| compound | Vickers hardness [GPa], measured |
|---|---|
| C (amorphous, film, diamond-like carbon, filtered arc, 0.1 N load, on WC-Co or Si) | 57.9 |
| SiO2 (ultrahigh-pressure polymorph of quartz) | 33 |